Q: What refractive index has been measured for Al2O3 (R-3c, at 589 nm, corundum, average index)?
A: 1.76.

Q: What refractive index has been measured for CaCO3 (R-3c, at 198 nm, calcite, along c, 298 K)?
A: 1.578.

Q: What refractive index has been measured for BaTi4O9 (at 589 nm, orthorhombic, greatest principal value)?
A: 2.44.

Task: give the experimental result for Y2O3 (film, at 550 nm, sputtered film).
Answer: refractive index 1.9

Q: What refractive index has been measured for Y2O3 (n_infinity, electronic long-wavelength limit)?
A: 1.892.

Task: give the experimental result for ZnTe (at 8000 nm).
Answer: refractive index 2.8

Q: What refractive index has been measured for Be3Al2Si6O18 (P6/mcc, at 589 nm, beryl, natural emerald (Brumado, Brazil), Cr-bearing, in the basal plane)?
A: 1.579.

Task: give the experimental result for InP (at 775 nm).
Answer: refractive index 3.467